Reported measurements

[experimental] Sr (Fm-3m, fcc (Sr-I), to bcc (Sr-II), 298 K): transition pressure = 3.5 GPa
[experimental] K (incommensurate (K-III), to oP8-MnP type (K-IV), 298 K): transition pressure = 54 GPa
[experimental] HgSe (F-43m, zincblende, to cinnabar): transition pressure = 0.95 GPa
[experimental] I (I4/mmm, bct (I4/mmm), to fcc (Fm3m)): transition pressure = 55 GPa